{"formula": "NaCl (303 to 348 K)", "source": "lab-measured", "volume thermal expansion coefficient [10⁻⁶/K]": 120}
{"formula": "Al2SiO5 (kyanite, 298 K)", "source": "lab-measured", "volume thermal expansion coefficient [10⁻⁶/K]": 11}
{"formula": "KCl (900 K)", "source": "lab-measured", "volume thermal expansion coefficient [10⁻⁶/K]": 166}
{"formula": "Pt (273 to 1073 K)", "source": "lab-measured", "volume thermal expansion coefficient [10⁻⁶/K]": 29.1}
{"formula": "Al0.8Ga0.2PO4 (C2221, low cristobalite, orthorhombic, mean below transition to cubic phase)", "source": "lab-measured", "volume thermal expansion coefficient [10⁻⁶/K]": 79.1}
{"formula": "FeS2 (Pa-3, pyrite, 300 K)", "source": "lab-measured", "volume thermal expansion coefficient [10⁻⁶/K]": 25.7}
{"formula": "Al0.2Ga0.8PO4 (C2221, low cristobalite, orthorhombic, mean below transition to cubic phase)", "source": "lab-measured", "volume thermal expansion coefficient [10⁻⁶/K]": 65.6}
{"formula": "Ca3Fe2(SiO4)3 (garnet, 673 K)", "source": "lab-measured", "volume thermal expansion coefficient [10⁻⁶/K]": 25}
{"formula": "Ni (293 K)", "source": "lab-measured", "volume thermal expansion coefficient [10⁻⁶/K]": 39}
{"formula": "Ca3Al2(SiO4)3 (grossular garnet, 1300 K)", "source": "lab-measured", "volume thermal expansion coefficient [10⁻⁶/K]": 30}
{"formula": "Re (three times linear coefficient)", "source": "lab-measured", "volume thermal expansion coefficient [10⁻⁶/K]": 20}
{"formula": "Tb (297 K)", "source": "lab-measured", "volume thermal expansion coefficient [10⁻⁶/K]": 31}
{"formula": "CuAu(CN)4", "source": "lab-measured", "volume thermal expansion coefficient [10⁻⁶/K]": 68.7}
{"formula": "Zn (solid at the melting point)", "source": "lab-measured", "volume thermal expansion coefficient [10⁻⁶/K]": 113}
{"formula": "Mg2Al4Si5O18 (cordierite, 298 to 873 K)", "source": "lab-measured", "volume thermal expansion coefficient [10⁻⁶/K]": 2.6}
{"formula": "MgAl2O4 (Fd-3m, spinel (normal), 293 to 873 K)", "source": "lab-measured", "volume thermal expansion coefficient [10⁻⁶/K]": 28.6}